Laboratory data

Ca3Al2O6 (amorphous, glass, 298 K) by measurement -> formation enthalpy -848 kcal/mol
MnBr2 by measurement -> formation enthalpy -92.6 kcal/mol
Al2Te3 (298 K) by measurement -> formation enthalpy -78 kcal/mol
NbBr5 (orthorhombic, 298 K) by measurement -> formation enthalpy -131.53 kcal/mol
BeH2 (298 K) by measurement -> formation enthalpy -4.55 kcal/mol
UN (Fm-3m, rock-salt (B1), 298 K) by measurement -> formation enthalpy -68.5 kcal/mol
BiCl3 (298 K) by measurement -> formation enthalpy -90.5 kcal/mol
FeS (298 K) by measurement -> formation enthalpy -22.8 kcal/mol